Gd7Pd3 | measured | Curie temperature 318 K
Fe2.6Cr0.4Si | measured | Curie temperature 712 K
Ni3Al (Ni3Al) | measured | Curie temperature 43 K
ErAl1.90Ni0.10 | measured | Curie temperature 33 K
La0.85Ba0.15Fe0.20Mn0.80O3 (perovskite, at 0.05 T) | measured | Curie temperature 143 K
La0.67Ba0.22Sr0.11Mn0.9Fe0.1O3 | measured | Curie temperature 188.79 K
Pr0.1Y0.9Al2 | measured | Curie temperature 13 K
GdNi (Cmcm, polycrystal, CrB type) | measured | Curie temperature 64 K